Values from experiment

NiAs2 (Pnnm, marcasite, 298 K) | lab-measured | density 7.09 g/cm³
CsGaSnS4 (α, orthorhombic) | lab-measured | density 3.705 g/cm³
MgAlBO4 (sinhalite) | lab-measured | density 3.46 g/cm³
Pb5(AsO4)3Cl (P21/c, clinomimetite, monoclinic) | lab-measured | density 7.32 g/cm³
Pb9Sb8S21 (C2/c, semseyite) | lab-measured | density 6.08 g/cm³
Zn3Pb3TeV2O14 (polycrystal, trigonal, X-ray density) | lab-measured | density 6.374 g/cm³
Ag2SO4 (298 K) | lab-measured | density 5.46 g/cm³
FeS (troilite) | lab-measured | density 4.84 g/cm³
Ag3SbS3 (pyrargyrite, natural mineral, specific gravity) | lab-measured | density 5.85 g/cm³
Mg3Mn3B2O10 (orthopinakiolite, natural mineral) | lab-measured | density 4.03 g/cm³
Si (Li-drifted detector material) | lab-measured | density 2.35 g/cm³
Cu2GeSe3 (tetragonal, directly measured) | lab-measured | density 5.57 g/cm³
HgI2 (α, tetragonal) | lab-measured | density 6.4 g/cm³
C (amorphous, film, tetrahedral amorphous carbon, 600 A film, pulsed laser deposited at 44 J/cm2) | lab-measured | density 3.38 g/cm³
Ca5(PO4)3F (apatite) | lab-measured | density 3.21 g/cm³
Ba0.6K0.4BiO3 (theoretical density of ideal crystal) | lab-measured | density 7.502 g/cm³